{"formula": "Rb (high-temperature limit)", "source": "experimental", "Grüneisen parameter": 1.13}
{"formula": "AgCl", "source": "experimental", "Grüneisen parameter": 2.12}
{"formula": "SiO2 (β-quartz, 1000 K)", "source": "experimental", "Grüneisen parameter": -0.071}
{"formula": "Pb", "source": "experimental", "Grüneisen parameter": 2.74}
{"formula": "SrMoO4 (Hill average from single-crystal elastic constants, 298 K)", "source": "experimental", "Grüneisen parameter": 0.995}
{"formula": "Cu17.6Fe17.6S32 (I-43m, talnakhite, 298 K)", "source": "experimental", "Grüneisen parameter": 1.6}
{"formula": "Si (thermal Grüneisen parameter)", "source": "experimental", "Grüneisen parameter": 0.46}
{"formula": "Zn", "source": "experimental", "Grüneisen parameter": 2.25}
{"formula": "Cs (bcc)", "source": "experimental", "Grüneisen parameter": 1.29}
{"formula": "NaF (Fm-3m, NaCl structure)", "source": "experimental", "Grüneisen parameter": 1.51}
{"formula": "Al2O3", "source": "experimental", "Grüneisen parameter": 1.3}
{"formula": "C (Fd-3m, diamond, high-temperature limit, from thermal expansion)", "source": "experimental", "Grüneisen parameter": 1.3}
{"formula": "LiF (Fm-3m, rock-salt, thermodynamic, from thermal expansion, compressibility and specific heat)", "source": "experimental", "Grüneisen parameter": 1.64}
{"formula": "Nb", "source": "experimental", "Grüneisen parameter": 1.47}
{"formula": "MgO (thermal Grüneisen parameter)", "source": "experimental", "Grüneisen parameter": 1.54}
{"formula": "Cu (polycrystal, lattice part, low-temperature limit)", "source": "experimental", "Grüneisen parameter": 1.69}
{"formula": "SiO2 (α, high-temperature limit)", "source": "experimental", "Grüneisen parameter": 0.7}
{"formula": "Na", "source": "experimental", "Grüneisen parameter": 1.3}
{"formula": "Be (hexagonal)", "source": "experimental", "Grüneisen parameter": 1.28}
{"formula": "N2 (Pa-3, α, 10 K)", "source": "experimental", "Grüneisen parameter": 2.5}
{"formula": "K", "source": "experimental", "Grüneisen parameter": 1.23}
{"formula": "KCl (283 K)", "source": "experimental", "Grüneisen parameter": 1.45}
{"formula": "CaF2 (Fm-3m, fluorite, low-temperature limit)", "source": "experimental", "Grüneisen parameter": 1}
{"formula": "CsF", "source": "experimental", "Grüneisen parameter": 1.49}
{"formula": "KCl (Fm-3m, NaCl structure, thermodynamic, low temperature)", "source": "experimental", "Grüneisen parameter": 0.32}
{"formula": "CdF2 (Fm-3m, fluorite, thermodynamic, from thermal expansion, compressibility and specific heat)", "source": "experimental", "Grüneisen parameter": 2.2}
{"formula": "Cu (lattice part, 293 K)", "source": "experimental", "Grüneisen parameter": 1.98}
{"formula": "MgAl2O4 (1000 K)", "source": "experimental", "Grüneisen parameter": 1.28}
{"formula": "Fe0.92O (Fm-3m, rock salt, 298 K)", "source": "experimental", "Grüneisen parameter": 1.625}
{"formula": "Al", "source": "experimental", "Grüneisen parameter": 2.1}
{"formula": "SiO2 (quartz, 298 K)", "source": "experimental", "Grüneisen parameter": 0.71}
{"formula": "Mg1.8Fe0.2SiO4 (olivine, 1500 K)", "source": "experimental", "Grüneisen parameter": 1.06}